- ErFe2H3.5 (Fd-3m, MgCu2 type, 298 K): unit cell (lab-measured) a = 7.83 Å
- ZrB12 (Fm-3m, UB12 type): unit cell (lab-measured) a = 7.41 Å
- Y0.33Si9.74Al2.26N14.74O1.26 (P31c, α-Si3N4 solid solution (α-sialon)): unit cell (lab-measured) a = 7.82 Å, c = 5.69 Å
- CaSiO3 (parawollastonite): unit cell (lab-measured) a = 15.33 Å, b = 7.28 Å, c = 7.07 Å
- TiSe2 (P-3m1, CdI2 type): unit cell (lab-measured) a = 3.54 Å
- WSe2 (hexagonal): unit cell (lab-measured) a = 3.28 Å, c = 12.98 Å
- In2Se3 (β): unit cell (lab-measured) a = 4.02 Å, c = 19.2 Å
- La2O3 (P-3m1, La2O3 type (D5_2)): unit cell (lab-measured) a = 3.93 Å, c = 6.11 Å
- MnPd (Pm-3m, β, CsCl type, approximate): unit cell (lab-measured) a = 3.16 Å
- SiC (33R): unit cell (lab-measured) a = 3.07 Å, c = 82.94 Å
- ErCu0.67Ge1.33 (P6/mmm, AlB2 type): unit cell (lab-measured) a = 3.98 Å, c = 4.04 Å
- Fe3F8(H2O)2: unit cell (lab-measured) a = 7.61 Å, b = 7.5 Å, c = 7.47 Å
- MgB2 (polycrystal): unit cell (lab-measured) a = 3.08 Å, c = 3.52 Å
- TaS0.4Se1.6 (P63/mmc, 2Ha-NbS2 type): unit cell (lab-measured) a = 3.41 Å, c = 12.63 Å
- Ti3Co2O8 (ordered spinel): unit cell (lab-measured) a = 8.4 Å
- Rh(NH3)5Cl3: unit cell (lab-measured) b = 10.46 Å